Experimental results

Task: give the experimental result for LiH3(SeO3)2 (298 K).
Answer: piezoelectric coefficient d13 -12.1 pC/N